Experimental results

Bi (amorphous, tunnelling) | lab-measured | electron–phonon coupling constant 2.46
Nb3Al (A-15, McMillan) | lab-measured | electron–phonon coupling constant 1.6
La72Ga28 (amorphous, from measured Tc and Debye temperature, mu*=0.1, McMillan) | lab-measured | electron–phonon coupling constant 0.75
Hf (P63/mmc, hcp, from Tc and Debye temperature with mu* = 0.17, McMillan) | lab-measured | electron–phonon coupling constant 0.41